- PbTe (altaite, 298 K): density (experimental) 8.2 g/cm³
- Pb5Sb4S11 (boulangerite, specific gravity of mineral): density (experimental) 6.2 g/cm³
- YB12 (Fm-3m, UB12 type): density (experimental) 3.4 g/cm³
- Pb3As4S9 (baumhauerite): density (experimental) 5.3 g/cm³
- FeAl: density (experimental) 5.6 g/cm³
- ZrO2 (P42/nmc, powder, tetragonal, X-ray density): density (experimental) 6.1 g/cm³
- PrN (cubic, 298 K): density (experimental) 7.5 g/cm³
- Cu(BrO3)2(H2O)6: density (experimental) 2.6 g/cm³
- LaB6 (Pm-3m, cubic, CsCl type): density (experimental) 4.7 g/cm³
- ZrAl2 (P63/mmc, C14, MgZn2 type Laves phase, calculated from X-ray cell): density (experimental) 4.6 g/cm³
- ZnCO3 (R-3c, smithsonite, calculated from X-ray cell): density (experimental) 4.4 g/cm³
- Na3CaPSiO7 (P2/c, clinophosinaite, X-ray density from cell): density (experimental) 2.8 g/cm³
- ThC (theoretical density): density (experimental) 11 g/cm³
- Li2CrO4(H2O)2 (orthorhombic): density (experimental) 2.1 g/cm³
- Al (99.996% purity, 293 K): density (experimental) 2.7 g/cm³
- La2O2S (hexagonal): density (experimental) 5.8 g/cm³